{"formula": "SiO2 (quartz, tetrahedral metal coordination, for Si-O)", "source": "lab-measured", "bond length [Å]": 1.607}
{"formula": "ZrB2 (P6/mmm, C32, for Zr-B)", "source": "lab-measured", "bond length [Å]": 2.54}
{"formula": "Pb9Sb8S21 (semseyite, shortest bond, fourth Sb site, for Sb-S)", "source": "lab-measured", "bond length [Å]": 2.4}
{"formula": "Gd2Si2O7 (Pna21, orthorhombic, Pna21, average over 7-coordinate Gd site, for Gd-O)", "source": "lab-measured", "bond length [Å]": 2.4}
{"formula": "(NH4)2Cu(SO4)2(H2O)6 (Tutton salt, Cu-O(9), shortest bond, for Cu-O, 123 K)", "source": "lab-measured", "bond length [Å]": 1.97}
{"formula": "Ca4AlSi(SO4)F13(H2O)12 (Fd-3, chukhrovite, longer of two Ca-F distances, for Ca-F)", "source": "lab-measured", "bond length [Å]": 2.411}
{"formula": "BaTiO3 (high-temperature phase, 12-coordinate Ba, for Ba-O)", "source": "lab-measured", "bond length [Å]": 2.83}
{"formula": "LaOI (P4/nmm, PbFCl type, for La-O)", "source": "lab-measured", "bond length [Å]": 2.411}
{"formula": "Na2Mn3Cl8 (R-3m, powder, longer of two Na-Cl distances, for Na-Cl, 300 K)", "source": "lab-measured", "bond length [Å]": 2.957}
{"formula": "Co2SiO4 (Fd-3m, gamma (spinel), mean of four bonds, tetrahedral Si site, for Si-O)", "source": "lab-measured", "bond length [Å]": 1.646}
{"formula": "Mn3Cu0.85Ge0.15N (antiperovskite, approximate PDF peak position, for Mn-N, 300 K)", "source": "lab-measured", "bond length [Å]": 1.9}
{"formula": "GdN (Fm-3m, rocksalt, for Gd-N)", "source": "lab-measured", "bond length [Å]": 2.4995}
{"formula": "TcOF4 (terminal oxygen, opposite the longer bridging Tc-F bond, for Tc-O)", "source": "lab-measured", "bond length [Å]": 1.66}
{"formula": "Cr(NH3)3(O2)2 (Pnma, orthorhombic, shortest of three, Cr in 8-fold position, for Cr-N)", "source": "lab-measured", "bond length [Å]": 2.08}
{"formula": "C3.4Co3W10 (P63/mmc, powder, x, for Co-W)", "source": "lab-measured", "bond length [Å]": 2.49}
{"formula": "Al0.58Ga0.42N (film, wurtzite, for Ga-N)", "source": "lab-measured", "bond length [Å]": 1.9542}
{"formula": "TbB4 (P4/mbm, UB4 type, B(2)-B(2)', boron pair in 7-ring, for B-B)", "source": "lab-measured", "bond length [Å]": 1.762}
{"formula": "Ti (P63/mmc, α, for Ti-Ti, 298 K)", "source": "lab-measured", "bond length [Å]": 2.895}
{"formula": "LaAlO3 (for Al-O)", "source": "lab-measured", "bond length [Å]": 1.89}
{"formula": "Sn0.8Mo6Se8 (R-3, rhombohedral, shortest intracluster distance, within Mo3 triangle, for Mo-Mo)", "source": "lab-measured", "bond length [Å]": 2.68}
{"formula": "Fe2Zr (crystallographic value, for Fe-Fe)", "source": "lab-measured", "bond length [Å]": 2.5}
{"formula": "BN (hexagonal, within the layer, for B-N)", "source": "lab-measured", "bond length [Å]": 1.446}
{"formula": "Na2MoO4(H2O)2 (Pbca, for Mo-O)", "source": "lab-measured", "bond length [Å]": 1.772}
{"formula": "SnCl2 (for Sn-Cl)", "source": "lab-measured", "bond length [Å]": 2.66}
{"formula": "CaMgSi2O6 (C2/c, diopside, to O1 site, for Si-O)", "source": "lab-measured", "bond length [Å]": 1.603}
{"formula": "LaB2C2 (P-42c, powder, tetragonal, for La-C)", "source": "lab-measured", "bond length [Å]": 2.831}
{"formula": "CuCl2 (shortest bonds of distorted octahedron, for Cu-Cl)", "source": "lab-measured", "bond length [Å]": 2.3}
{"formula": "Er (P63/mmc, hcp, for Er-Er, 298 K)", "source": "lab-measured", "bond length [Å]": 3.468}
{"formula": "TiSe2 (P-3m1, CdI2 type, for Ti-Se)", "source": "lab-measured", "bond length [Å]": 2.52}
{"formula": "Li2Si2O5 (mean, bridging O (Si-O-Si), for Si-O)", "source": "lab-measured", "bond length [Å]": 1.65}
{"formula": "Ho (hcp, for Ho-Ho, 293 K)", "source": "lab-measured", "bond length [Å]": 3.487}
{"formula": "KSbF4 (apical bond of square pyramid, for Sb-F)", "source": "lab-measured", "bond length [Å]": 2.01}